Reported measurements

| formula | piezoelectric coefficient d11 [pC/N], measured |
|---|---|
| Sr3Ga2Ge4O14 | 9.4 |
| SiO2 (quartz, X-cut plate) | 2.1 |
| SiO2 (quartz, accepted value) | 2.3 |
| Se (trigonal) | 65 |